Reported measurements

| composition | bond length [Å], measured |
|---|---|
| Ca5(PO4)3F (P63/m, fluorapatite, mean of nine, Ca1 site, for Ca-O) | 2.5 |
| PuZn2 (Fd-3m, Cu2Mg type, Zn-rich limit, for Pu-Zn) | 3.2 |
| As4S4 (P21/c, realgar (alpha), intramolecular, for As-As) | 2.6 |
| MgSiO3 (powder, perovskite type, average over polyhedron, for Mg-O) | 2.2 |
| KFeF3 (perovskite, for Fe-F) | 2.1 |
| CuAl(AsO4)O (urusovite, shortest of five Cu-O distances in CuO5 pyramid, for Cu-O, 300 K) | 2 |
| GaMo4S8 (F-43m, shortest Mo-S, to S(1), for Mo-S) | 2.4 |
| Ac (Fm-3m, ccp, for Ac-Ac, 298 K) | 3.8 |
| Ca2CrO4Cl (mean, Cr(V), tetrahedral, for Cr-O) | 1.7 |
| Pt(NH3)4(TcO4)2 (P-1, for Tc-O) | 1.7 |
| NiP2 (C2/c, PdP2 type, one of two bonds, for P-P, 298 K) | 2.2 |
| LaTa7O19 (P-6c2, for La-O) | 2.5 |
| InAs (for In-As) | 2.6 |
| TiO2 (P42/mnm, C4, shortest metal-metal distance, not metal-oxygen, for Ti-Ti) | 3 |
| CaCu3Ge4O12 (perovskite-related, high-pressure phase, four shortest Cu-O distances, for Cu-O) | 2 |
| Ca2NCl (R-3m, for Ca-N) | 2.5 |
| Mo6S8 (rhombohedral, intracluster d1, longer Mo-Mo bond in Mo6 octahedron, for Mo-Mo) | 2.9 |
| La0.91Ce0.09FeO3 (orthorhombic perovskite, Fe-O2 bond, for Fe-O) | 2 |
| V2GeC (P63/mmc, H-phase, for Ge-Ge) | 3 |
| Ba3Al3P5 (R-3c, Ba1-P3 bond, shorter of two, for Ba-P) | 3.4 |
| RuS2 (Pa-3, pyrite, for Ru-S) | 2.4 |
| Cr2GeC (P63/mmc, H-phase, for Cr-C) | 2 |
| Al2O3 (corundum, average distance, for Al-O) | 1.9 |
| CdTe (four-coordinate structure, for Cd-Te) | 2.8 |